Measured properties

## NaF
Experimental results
bulk modulus: 46.2 GPa

## NaCl (isothermal, 300 K)
Experimental results
bulk modulus: 24 GPa

## Pb (Fm-3m, fcc)
Experimental results
bulk modulus: 43 GPa

## MgSiO3 (Pnma, perovskite, isothermal, pressure derivative taken as 4, 298 K)
Experimental results
bulk modulus: 247 GPa

## Na2Al2Si3O10(H2O)2 (natrolite, isotropic polycrystalline average)
Experimental results
bulk modulus: 46.6 GPa

## Si
Experimental results
bulk modulus: 97 GPa

## CaO (Fm-3m, rocksalt (B1), approximate value)
Experimental results
bulk modulus: 110 GPa

## SnS (gamma)
Experimental results
bulk modulus: 86 GPa

## Si (cubic)
Experimental results
bulk modulus: 100 GPa

## Cr2AlC (MAX phase)
Experimental results
bulk modulus: 165 GPa

## Ru (P63/mmc, hcp, annealed, 298 K)
Experimental results
bulk modulus: 286 GPa

## NaBr (isothermal, 298 K)
Experimental results
bulk modulus: 19.47 GPa

## GaP (F-43m, zincblende)
Experimental results
bulk modulus: 91 GPa

## Fe0.939C0.061 (P63/mmc, hcp, equation-of-state fit extrapolated to zero pressure, pressure derivative fixed at 4.79)
Experimental results
bulk modulus: 177.6 GPa

## NaNO3 (R-3c, nitratine, adiabatic, 298 K)
Experimental results
bulk modulus: 28.2 GPa

## Cu0.706Zn0.294 (polycrystal, 70/30 brass by weight, 293 K)
Experimental results
bulk modulus: 111.8 GPa